Laboratory data

Tl (α, for Tl, along c) by measurement -> diffusion prefactor D0 0.4 cm²/s
Pt (dilute, for Fe) by measurement -> diffusion prefactor D0 0.025 cm²/s
Fe (α, for N, 773 to 1123 K) by measurement -> diffusion prefactor D0 0.0078 cm²/s
Ti0.643Nb0.357 (Im-3m, β (bcc), straight-line Arrhenius fit, for Nb) by measurement -> diffusion prefactor D0 0.3 cm²/s
Al (chemical diffusion, 0-0.215 at.% Cu, for Cu, 778 to 908 K) by measurement -> diffusion prefactor D0 0.29 cm²/s
KCl (for Pb, 473 to 748 K) by measurement -> diffusion prefactor D0 0.00102 cm²/s
Fe (Fm-3m, polycrystal, γ, for Nb, 1210 to 1604 K) by measurement -> diffusion prefactor D0 0.83 cm²/s
Fe (Fm-3m, γ, fcc, A1, for Fe, 1335 to 1666 K) by measurement -> diffusion prefactor D0 0.18 cm²/s
SiO2 (amorphous, vitreous silica, 22Na tracer, Infrasil fused quartz, for Na, 846 to 1273 K) by measurement -> diffusion prefactor D0 0.0344 cm²/s
Mo (for C) by measurement -> diffusion prefactor D0 0.034 cm²/s
SiO2 (amorphous, molecular hydrogen diffusing, for H2) by measurement -> diffusion prefactor D0 0.000565 cm²/s
GaAs (high ambient arsenic pressure, for S, 1173 to 1473 K) by measurement -> diffusion prefactor D0 0.0185 cm²/s
W0.9615Re0.0385 (for C, 1773 to 2073 K) by measurement -> diffusion prefactor D0 0.003 cm²/s
Ta0.3W0.7 (polycrystal, intrinsic diffusion coefficient, for Ta, 1573 to 2373 K) by measurement -> diffusion prefactor D0 1.8 cm²/s
Nb0.03U0.97 (γ, chemical interdiffusion, for Nb, 966 to 1298 K) by measurement -> diffusion prefactor D0 0.000231 cm²/s
Si (for Ir, 1223 to 1523 K) by measurement -> diffusion prefactor D0 0.042 cm²/s
Al0.206Fe0.794 (polycrystal, for Co) by measurement -> diffusion prefactor D0 22 cm²/s
V (for V, 1153 to 1629 K) by measurement -> diffusion prefactor D0 0.36 cm²/s
Ti (polycrystal, β, second of two Arrhenius terms, for Mo, 1173 to 1873 K) by measurement -> diffusion prefactor D0 20 cm²/s
Zr0.9363Fe0.0637 (polycrystal, for Zr, 1276 to 1513 K) by measurement -> diffusion prefactor D0 0.0526 cm²/s
Fe (γ, for Al, 1223 to 1373 K) by measurement -> diffusion prefactor D0 30 cm²/s
Co (polycrystal, for Co, 1373 to 1678 K) by measurement -> diffusion prefactor D0 0.83 cm²/s
Ni0.8323Mn0.1494Sn0.0183 (for Mn) by measurement -> diffusion prefactor D0 130 cm²/s
Pd (α, for D, 218 to 333 K) by measurement -> diffusion prefactor D0 0.0017 cm²/s
Pt (polycrystal, low-energy term of two-exponential fit, for Pt, 773 to 1998 K) by measurement -> diffusion prefactor D0 0.034 cm²/s
AgAl11O17 (β-Al2O3, for Ag, in the basal plane, 473 to 673 K) by measurement -> diffusion prefactor D0 0.000165 cm²/s
Zr (Im-3m, polycrystal, β, for Ag, 1224 to 1463 K) by measurement -> diffusion prefactor D0 0.00057 cm²/s
AgCl (Fm-3m, NaCl type, for Ag, 423 to 623 K) by measurement -> diffusion prefactor D0 1.46 cm²/s
Pb0.917Sn0.083 (for Sn) by measurement -> diffusion prefactor D0 0.18 cm²/s
Si (amorphous, film, hydrogenated a-Si:H, deposited at 300 C, approximate, for H) by measurement -> diffusion prefactor D0 0.03 cm²/s
Fe (Fm-3m, polycrystal, γ, for Pt, 1233 to 1533 K) by measurement -> diffusion prefactor D0 2.7 cm²/s
Zr (Im-3m, polycrystal, β, for S, 1428 to 1523 K) by measurement -> diffusion prefactor D0 27.6 cm²/s